| Compound | Energy gap (eV) |
|---|---|
| gallium nitride | 3.4 |
| Ni3ZnN | 0 |
| Zr3N4 (I-43d) | 1.6 |
| BC2N | 2.0 |